Laboratory data

Q: What elastic constant C14 has been measured for AlPO4 (berlinite, approximately constant field)?
A: -12.7 GPa.